According to lab measurements, CdTe (at 1000 nm, main component) has a Pockels coefficient of 4.5 pm/V.

According to lab measurements, LiNbO3 (R3c, r13, unclamped, congruent composition) has a Pockels coefficient of 10 pm/V.

According to lab measurements, In0.84Ga0.16As0.34P0.66 (F-43m, at 1250 nm, zincblende, r41) has a Pockels coefficient of 1.43 pm/V.

According to lab measurements, Cd0.88Mn0.12Te (at 800 nm, r41, low frequency (MHz), p-type, reduced by free-carrier screening, 298 K) has a Pockels coefficient of 2.8 pm/V.